Reported measurements

compound, source, saturation moment per atom [μB]
"UPdIn (P-62m, ZrNiAl type, spontaneous, uncompensated ground state (+-++-), 1/5 of full saturation, along c)", measured, 0.1